Measurements on FeS1.6Se0.4 (powder, 3d5/2, for Se) yield a core-level binding energy of 54.8 eV.

By experiment, one obtains for LiNi0.79Co0.1Mn0.1Cr0.01O2 (2p3/2, second fitted Ni2+ component, C 1s = 284.6 eV, for Ni) a core-level binding energy of 854.6 eV.

Measurements on Fe (3p, for Fe) yield a core-level binding energy of 52.7 eV.

By experiment, one obtains for In2O3 (3d3/2, for In) a core-level binding energy of 452.3 eV.

Measurements on In (3d, for In) yield a core-level binding energy of 451.8 eV.

Measurements on Bi (4f5/2, for Bi) yield a core-level binding energy of 162.2 eV.

Measurements on Na2WO4 (4f7/2, for W) yield a core-level binding energy of 36.1 eV.

By experiment, one obtains for Si (2p1/2,3/2 unresolved, as-received wafer surface, for Si) a core-level binding energy of 99 eV.

Measurements on Al2O3 (film, 2p, component in mixed conversion layer after corrosion test, for Al) yield a core-level binding energy of 74.1 eV.

By experiment, one obtains for Ga2O3 (film, β, 2s, for Ga) a core-level binding energy of 1303 eV.

By experiment, one obtains for K2TiF6 (3p, charging-corrected, relative to vacuum, for K) a core-level binding energy of 22.2 eV.

By experiment, one obtains for NaI (3d5/2, relative to conduction band bottom, for I) a core-level binding energy of 620.3 eV.